Some typical values of the band-gap energy are 0 eV for LaO, 0 eV for LaRh3, 0 eV for Ir2La and 4.5 eV for La2Sn2O7.